Measured properties

compound & method & formation enthalpy [kJ/mol] \\
\hline
LuCl3 (C2/m, 298 K) & experiment & -953.1 \\
Ca2Hg (298 K) & experiment & -120 \\
SnF4 (298.15 K) & experiment & -1188 \\
InAs (F-43m, zincblende, 300 K) & experiment & -57.7 \\
PuO1.5 (hexagonal) & experiment & -828 \\
BaBr2(H2O)2 (monoclinic, 298 K) & experiment & -1365 \\
NiTiO3 (R-3, 298 K) & experiment & -1202.4 \\
FeO (298 K) & experiment & -267.27 \\
SnO2 (cassiterite, tetragonal, 298 K) & experiment & -580.8 \\
ZrSiO4 (α, 298 K) & experiment & -2031.2 \\
SiO2 (α-quartz, 298 K) & experiment & -911 \\
Cr(OH)3 (298 K) & experiment & -1033 \\